Laboratory data

| formula | unit cell, experimental |
|---|---|
| Cd(OH)2 | a = 3.5 Å, c = 4.7 Å |
| Y0.5Sm0.5SrBaCu3O6.94 (polycrystal, orthorhombic perovskite, oxygen-annealed only) | a = 3.83 Å, b = 3.86 Å, c = 11.58 Å |
| Na12Mg7(SO4)13(H2O)15 (R-3, löweite) | a = 18.92 Å, c = 13.54 Å |
| Ti4O7 (room-temperature triclinic, A-centred triclinic cell, 298 K) | a = 5.59 Å, b = 7.12 Å, c = 12.46 Å |